Values from experiment

Experiment gives Mg0.8Fe0.2SiO3 (orthorhombic pyroxene, 298 K) an elastic constant C13 of 61.4 GPa.
Experiments find that InSe has an elastic constant C13 of 30 GPa.
Experiment gives Mg1.86Fe0.14SiO4 (olivine, 298 K) an elastic constant C13 of 71.6 GPa.
Experiments find that La3Ga5.5Ta0.5O14 (langatate) has an elastic constant C13 of 103.36 GPa.